Measured properties

## CeCuSi (for Ce, in the basal plane, 2.5 K)
Measured results
ordered moment: 1.25 μB

## Mn3Zn0.96N (polycrystal, M_PTE antiferromagnetic, tetragonal, Mn I site, for Mn, 80 K)
Measured results
ordered moment: 2.44 μB

## FeBr2 (P-3m1, CdI2 type, extrapolated to 0 K, for Fe)
Measured results
ordered moment: 4.4 μB

## Fe3Al (site D, for Fe, 0 K)
Measured results
ordered moment: 2.18 μB

## YCo2Fe2B (6i site, for Co, 300 K)
Measured results
ordered moment: 0.6 μB

## MnNi3 (ordered alloy, average Mn moment, for Mn)
Measured results
ordered moment: 3.18 μB

## CeMn2Si2 (for Mn, along c, 80 K)
Measured results
ordered moment: 2.3 μB

## Ru2CrGe (powder, Heusler, for Cr)
Measured results
ordered moment: 1.45 μB